## Al (typical value for pipe material)
Lab-measured results
Poisson's ratio: 0.33

## Al2O3 (ceramic, >99% alumina, 293 K)
Lab-measured results
Poisson's ratio: 0.24

## Pt
Lab-measured results
Poisson's ratio: 0.39

## SiC (ceramic)
Lab-measured results
Poisson's ratio: 0.156